Reported measurements

| composition | unit cell, measured |
|---|---|
| MnO2 (orthorhombic) | a = 9.27 Å, b = 2.87 Å, c = 4.53 Å |
| Fe0.8Cr1.2Nb (P63/mmc, powder, C14) | a = 4.879 Å, c = 7.982 Å |
| ZnO (P63mc, film, wurtzite, epitaxial layer) | a = 3.24 Å, c = 5.19 Å |
| Co(OH)1.5Cl0.5 (P-3m1, Cd(OH)2 type) | a = 3.22 Å, c = 5.5 Å |